{"formula": "CoAl0.1Fe1.9O4 (Fd-3m, spinel)", "source": "lab-measured", "magnetic order": "ferrimagnetic"}
{"formula": "NiFe2O4 (298 K)", "source": "lab-measured", "magnetic order": "ferrimagnetic"}